Measured properties

- Pd2MnSn (for Mn): ordered moment (measured) 4.2 μB
- Fe0.606Mn0.139Al0.255 (disordered, disordered alloy, for Fe): ordered moment (measured) 1.5 μB
- YBa2Cu2.52Fe0.48O6.4 (saturation, M1 site (Cu1 chains), site average with Fe, for Cu): ordered moment (measured) 0.16 μB
- Nd3Co13B2 (3g site, for Co, 295 K): ordered moment (measured) 0.7 μB
- YBa2Cu2.2Co0.8O6.91 (powder, saturation, average over mixed Cu/Co sites, for Cu): ordered moment (measured) 0.68 μB
- Cr (bcc, approximate, incommensurate spin-density wave, for Cr): ordered moment (measured) 0.4 μB
- FeCl3 (rhombohedral, for Fe): ordered moment (measured) 4.3 μB
- ErBa2Cu3O7 (for Er, 0 K): ordered moment (measured) 4.9 μB
- Nb2Co4O9 (P-3c1, for Co, 4.2 K): ordered moment (measured) 3 μB